Values from experiment

- KH2PO4 (in the basal plane, 298 K): thermal conductivity (experimental) 1.4 W/(m K)
- Fe (973 K): thermal conductivity (experimental) 33.77 W/(m K)
- Al2O3 (typical value, 1473.2 K): thermal conductivity (experimental) 5.7 W/(m K)
- SiC (ceramic, 1 wt% Al additive, 1% porosity, 298 K): thermal conductivity (experimental) 60 W/(m K)
- Zr (800 K): thermal conductivity (experimental) 21 W/(m K)
- LaF3 (274 K): thermal conductivity (experimental) 5.4 W/(m K)
- GeTe (cubic, 750 K): thermal conductivity (experimental) 3.7 W/(m K)
- Sb (800 K): thermal conductivity (experimental) 16.8 W/(m K)
- BN (monolayer, hexagonal, suspended, exfoliated, in the basal plane, 300 K): thermal conductivity (experimental) 751 W/(m K)
- Cu (73 K): thermal conductivity (experimental) 550 W/(m K)
- LiH (700 K): thermal conductivity (experimental) 4.7 W/(m K)
- C (monolayer, graphene, single layer supported on PMMA, CVD, in the basal plane): thermal conductivity (experimental) 365 W/(m K)
- Si3N4 (ceramic, gas pressure sintered with alumina and yttria additives, virtually pore-free, 298 K): thermal conductivity (experimental) 27 W/(m K)
- TiN (ceramic, 293 K): thermal conductivity (experimental) 40 W/(m K)
- Fe (thermocouple wire, technically pure, 293 K): thermal conductivity (experimental) 75 W/(m K)
- LiYF4 (scheelite): thermal conductivity (experimental) 6.3 W/(m K)
- Er2Zr2O7 (ceramic, fluorite, corrected to full density, 293 K): thermal conductivity (experimental) 1.41 W/(m K)
- Al2O3 (ceramic, commercial 99% alumina ceramic, 298 K): thermal conductivity (experimental) 29.3 W/(m K)
- Mo (bcc): thermal conductivity (experimental) 123.1 W/(m K)
- ZnS (chemical vapour deposited, listed in a product specification): thermal conductivity (experimental) 16.8 W/(m K)
- NaCl (halite, average of literature measurements, mostly 20-35 C, 298 K): thermal conductivity (experimental) 6 W/(m K)
- BeO (ceramic, density 2.8 g/cm3, 673 K): thermal conductivity (experimental) 90 W/(m K)
- Ta (polycrystal, recrystallized): thermal conductivity (experimental) 54.4 W/(m K)
- Al2O3 (sapphire, along c, 773 K): thermal conductivity (experimental) 11 W/(m K)
- PuO2 (ceramic, sintered, zero porosity, 300 K): thermal conductivity (experimental) 6.3 W/(m K)
- Fe (polycrystal, Armco iron, commercial purity, 473 K): thermal conductivity (experimental) 61.5 W/(m K)
- Gd5Si2Ge2 (298 K): thermal conductivity (experimental) 5.3 W/(m K)
- CaMgSi2O6 (diopside, 298 K): thermal conductivity (experimental) 4.96 W/(m K)
- Nb (99.92% purity, 473 K): thermal conductivity (experimental) 54.8 W/(m K)
- Ti (99.99% pure, lower of two data sets, 100 K): thermal conductivity (experimental) 30 W/(m K)
- Ho (100 K): thermal conductivity (experimental) 14 W/(m K)
- Al6Si2O13 (ceramic, mullite, 293 K): thermal conductivity (experimental) 4.2 W/(m K)